NaPb3 (Pm-3m, L1_2) | measured | superconducting temperature 5.62 K
Mo2BC | measured | superconducting temperature 7.5 K
Nb3.16Ge (Pm-3n, film, A15, transition midpoint, CVD film) | measured | superconducting temperature 19.2 K
LaFeAsO0.9F0.1 (resistive midpoint, nominal composition) | measured | superconducting temperature 23 K
In | measured | superconducting temperature 3.35 K
Zr70Co30 (amorphous, metallic glass) | measured | superconducting temperature 3.3 K
La1.85Sr0.15Cu0.975Zn0.025O4 (ceramic, tetragonal) | measured | superconducting temperature 15 K
La0.8Rh4P12 (Im-3, filled skutterudite) | measured | superconducting temperature 14.9 K
Tl2Ba2Ca2Cu3O10 (Tl-2223, optimally doped, nominal oxygen content) | measured | superconducting temperature 125 K
YBa2Cu3O7 (film, laser-evaporated polycrystalline film, zero resistance lower) | measured | superconducting temperature 95 K
CaLaBaCu3O7 (P4mm, tetragonal Y:123 type) | measured | superconducting temperature 80 K
LaFePO (approximate value) | measured | superconducting temperature 4 K
Re3Si5Y2 (Fe3Sc2Si5 type) | measured | superconducting temperature 1.76 K
La (α, hexagonal) | measured | superconducting temperature 4.88 K
Bi2Sr2CaCu2O8 (ceramic, Bi2212, approximate maximum, optimised oxygen content, nominal cation composition) | measured | superconducting temperature 95 K
Nb3Sn (polycrystal, A15, midpoint, doped with 0.6 at.% Ti) | measured | superconducting temperature 18 K
TiO | measured | superconducting temperature 2 K
Nb0.65Ti0.35 | measured | superconducting temperature 10.02 K
BiNa | measured | superconducting temperature 2.25 K
Nb3Sn | measured | superconducting temperature 18.5 K
Tl2Mo6Se6 (alpha-batch sample B, approximate) | measured | superconducting temperature 5.8 K
Hf2Rh (annealed 2 h at 1300 °C) | measured | superconducting temperature 1.6 K
Nb3Ge (Pm-3n, film, A-15, saturated damage by 2 MeV 4He irradiation) | measured | superconducting temperature 3.5 K
Tl2Ba2Ca2Cu3O10 (polycrystal, 2223, oxygen deficient) | measured | superconducting temperature 99.5 K
B2OsY (B2LuRu type (oP16)) | measured | superconducting temperature 2.22 K
YBa2Cu3O6.41 (transition width 7 K, oxygen content from neutron diffraction) | measured | superconducting temperature 39 K
TlBa2Ca2Cu3O9 (Tl-1223, self-flux grown, nominal oxygen content) | measured | superconducting temperature 121 K
W3P (D0_e) | measured | superconducting temperature 2.26 K
SmFeAsO0.85F0.15 (approximate value and composition) | measured | superconducting temperature 45 K
K3C60 | measured | superconducting temperature 19.7 K
BaPb0.75Bi0.25O3 | measured | superconducting temperature 12 K
MoN (hexagonal) | measured | superconducting temperature 15 K